Measured properties

Q: What Schottky barrier for electrons has been measured for GaAs (n-type, 1.2 ML Ga interlayer, with Sb)?
A: 0.98 eV.

Task: give the experimental result for Si (n-type, baseline device without purposeful interfacial oxide, with Pd).
Answer: Schottky barrier for electrons 0.72 eV

Q: What Schottky barrier for electrons has been measured for Si ((111) face, type A epitaxial interface, with NiSi2)?
A: 0.65 eV.

Task: give the experimental result for ZnO (n-type, no ozone cleaning, contact annealed at 700 C, with W).
Answer: Schottky barrier for electrons 0.45 eV

Task: give the experimental result for Ge (7.5e+18 carriers per cm³, n-type, Sb-doped, with Pb).
Answer: Schottky barrier for electrons 0.63 eV

Q: What Schottky barrier for electrons has been measured for Si ((100) face, n-type, with RhSi)?
A: 0.69 eV.

Q: What Schottky barrier for electrons has been measured for Si (n-type, with NiSi2, 300 K)?
A: 0.66 eV.

Q: What Schottky barrier for electrons has been measured for SiO2 (amorphous, film, metal Fermi level to SiO2 conduction band edge, with Cu)?
A: 3.8 eV.